Reported measurements

Researchers measured W12.64Mo1.36O41 and found that its monoclinic angle β is 107 °. Researchers measured NdB8O11(OH)5 and found that its monoclinic angle β is 90 °. Researchers measured ErNi7.9B2 and found that its monoclinic angle β is 118 °. Researchers measured MoO2 (monoclinic) and found that its monoclinic angle β is 119 °. When KHCO3 (high-temperature phase, C2/m, 353 K) is measured, the monoclinic angle β is 105 °. Researchers measured GeSe2 (GeSe2(h), GeS2(h) type) and found that its monoclinic angle β is 91 °. Researchers measured HfF4 (β-ZrF4 type) and found that its monoclinic angle β is 126 °. When HfI4 is measured, the monoclinic angle β is 116 °. Researchers measured Sb4F16 and found that its monoclinic angle β is 107 °. When SmPO4 (monazite) is measured, the monoclinic angle β is 104 °. Researchers measured BaTlP3O9(H2O)1 (I) and found that its monoclinic angle β is 101 °. Researchers measured Zr(SO4)2(H2O) (α) and found that its monoclinic angle β is 106 °. When PbAs2S4 is measured, the monoclinic angle β is 90 °. When AgTaO3 (perovskite) is measured, the monoclinic angle β is 90 °. When NaSb (monoclinic) is measured, the monoclinic angle β is 118 °. When MgTm4S7 (Y5S7 type) is measured, the monoclinic angle β is 105 °. Researchers measured BiCrO3 (powder, monoclinic perovskite, 298 K) and found that its monoclinic angle β is 109 °. When (NH4)3Dy(SO3)3(H2O) (powder, β, superstructure cell, b quadrupled) is measured, the monoclinic angle β is 117 °. When Na5Zr2F13 (monoclinic, low-temperature form) is measured, the monoclinic angle β is 98 °. When MnGa2S4 (α) is measured, the monoclinic angle β is 109 °. When Na0.6CoO2 (powder, monoclinic) is measured, the monoclinic angle β is 106 °. Researchers measured NaB3O5 (α, 295 K) and found that its monoclinic angle β is 104 °. Researchers measured AgVO3 (β) and found that its monoclinic angle β is 104 °. Researchers measured Al13Co4 (monoclinic Al13Co4) and found that its monoclinic angle β is 108 °. When AgO is measured, the monoclinic angle β is 108 °. When Mg3.75Fe1.25Si3Al2O10(OH)8 (clinochlore) is measured, the monoclinic angle β is 97 °. Researchers measured TiFeH1.9 (monoclinic) and found that its monoclinic angle β is 97 °. Researchers measured Li0.9Mo6O17 and found that its monoclinic angle β is 91 °. When Al4(OH)10SO4(H2O)15 (hydrobasaluminite) is measured, the monoclinic angle β is 112 °. When MgCe2(CO3)4 (sahamalite) is measured, the monoclinic angle β is 107 °. When LiAl0.8Fe0.2(SiO3)2 (spodumene) is measured, the monoclinic angle β is 110 °. Researchers measured Rb2NpF7 (monoclinic) and found that its monoclinic angle β is 90 °.